composition	activation energy of diffusion (measured) [kJ/mol]
Nb0.05Ti0.95 (polycrystal, for U, 1173 to 1673 K)	170.4
Li (for Ag, 323 to 423 K)	53.7
Al2O3 (polycrystal, MgO-doped, inferred from creep, for Al)	577
Fe0.859Si0.141 (for Fe, 1173 to 1373 K)	228.2